Experimental results

In the laboratory, NaBa5TiNb9O30 (tungsten-bronze type, ferroelectricity marked uncertain) shows a ferroelectric Curie temperature of 414 °C. In the laboratory, LiNbO3 (trigonal, 5 mol% MgO-doped) shows a ferroelectric Curie temperature of 1200 °C. According to lab measurements, Ba0.99Ta0.01Ti0.995Zn0.005O3 (ceramic, tetragonal perovskite, approximate, nominal composition, about 95% dense, 10 kHz to 1 MHz) has a ferroelectric Curie temperature of 123 °C. In the laboratory, CaBi4Ti4O15 (ceramic, bismuth layer-structured, m=4) shows a ferroelectric Curie temperature of 788 °C. In the laboratory, LiTaO3 (congruent composition, 48.5 mol% Li2O, approximate) shows a ferroelectric Curie temperature of 600 °C. According to lab measurements, BaZr0.2Ti0.8O3 (temperature of permittivity maximum at 1 kHz) has a ferroelectric Curie temperature of 32 °C. In the laboratory, Pb0.85La0.15TiO3 (ceramic, tetragonal, nominal composition, pore-free) shows a ferroelectric Curie temperature of 283 °C. In the laboratory, LiTaO3 (varies with crystal composition) shows a ferroelectric Curie temperature of 618 °C. In the laboratory, Ba0.85Ca0.15Ti0.9Zr0.1O3 (ceramic, [001]-textured ceramic, 82% texture) shows a ferroelectric Curie temperature of 78 °C. In the laboratory, Na0.5Bi4.5Ti4O15 (orthorhombic Aurivillius) shows a ferroelectric Curie temperature of 675 °C. According to lab measurements, (Ba0.99Ca0.01)(Ti0.98Zr0.02)O3 has a ferroelectric Curie temperature of 115 °C. In the laboratory, PbBi5Ti4FeO18 (layer-structure oxide, approximate; ferroelectricity marked uncertain) shows a ferroelectric Curie temperature of 550 °C. In the laboratory, KBa5TiNb9O30 shows a ferroelectric Curie temperature of 290 °C. In the laboratory, Ge4SbTe5 (film, film removed from substrate, crystallized on heating, broad endothermic peak maximum, approximate) shows a ferroelectric Curie temperature of 327 °C. In the laboratory, K3Li2Ta5O15 (orthorhombic tungsten bronze) shows a ferroelectric Curie temperature of -266 °C. In the laboratory, Bi0.5Na0.5TiO3 (ceramic, approximate value) shows a ferroelectric Curie temperature of 320 °C.